Reported measurements

| compound | refractive index, lab-measured |
|---|---|
| Cu(UO2)2(PO4)2(H2O)8 (P4/n, at 589 nm, meta-torbernite, in the basal plane) | 1.624 |
| Ge (at 2058.1 nm, 300 K) | 4.1016 |
| SiO2 (at 589 nm, tridymite (orthorhombic), greatest principal value) | 1.473 |
| Na2Ni(SO4)2(H2O)4 (at 589 nm, least principal value) | 1.514 |